compound & method & pressure slope of the gap [meV/GPa] \\
\hline
InP (direct, conduction minimum at Gamma) & experiment & 84 \\